Reported measurements

Researchers measured MnPt3 (atomically ordered compound) and found that its magnetic order is ferromagnetic.
Researchers measured NiS and found that its magnetic order is antiferromagnetic.